Reported measurements

Mo (bcc, 298 K) by measurement -> thermal conductivity 147 W/(m K)
Cu (873 K) by measurement -> thermal conductivity 344 W/(m K)
Al2O3 (ceramic, 99.9% alumina, ivory grade, 1073 K) by measurement -> thermal conductivity 6.28 W/(m K)
TiN (Fm-3m, film, rock-salt) by measurement -> thermal conductivity 29 W/(m K)
Al2O3 (ceramic, 99.5 wt% commercial sintered alumina, specific density 3.89, 293 K) by measurement -> thermal conductivity 35.6 W/(m K)
W (373 K) by measurement -> thermal conductivity 150.6 W/(m K)
AlN (ceramic, hot-pressed, annealed 1800 C for 5 h) by measurement -> thermal conductivity 204 W/(m K)
SiO2 (amorphous, vitreous silica, approximate, 373 K) by measurement -> thermal conductivity 1.5 W/(m K)